[measured] Al2O3 (trigonal (rhombohedral)): elastic constant C44 = 146.7 GPa
[measured] Ti (hexagonal, 1073 K): elastic constant C44 = 30.7 GPa
[measured] TiO2 (P42/mnm, rutile): elastic constant C44 = 123.9 GPa
[measured] GaSb (F-43m, zincblende, 298 K): elastic constant C44 = 43.25 GPa
[measured] Sn (white, 300 K): elastic constant C44 = 22.03 GPa
[measured] Si (293 K): elastic constant C44 = 79.2 GPa
[measured] (ZrO2)0.821(Y2O3)0.179 (cubic): elastic constant C44 = 69.1 GPa
[measured] CdTe (77 K): elastic constant C44 = 20.95 GPa
[measured] KBr (Fm-3m, rock salt): elastic constant C44 = 5.08 GPa
[measured] ZnSe (F-43m, zinc blende): elastic constant C44 = 39.84 GPa
[measured] Mg1.86Fe0.14SiO4 (olivine, 298 K): elastic constant C44 = 64.6 GPa
[measured] Re (hcp, lowest temperature with data): elastic constant C44 = 168.5 GPa